composition	melting point (measured) [°C]
Cs2TiF6	781
AlBr3 (orthorhombic)	98
SF6 (above 1 atm sublimation point)	-50
Cs3Pr(SO4)3 (incongruent)	946
HfC (congruent)	3890
S (yellow sulfur)	115
USi3 (incongruent (peritectic), approximate)	1500
K2Ca2Si9O21 (incongruent)	1050
InAs (under pressure)	942
Na4P2O7(H2O2)6	59
MgO (face-centred cubic)	2800
YBa2Cu3O7 (approximate)	1010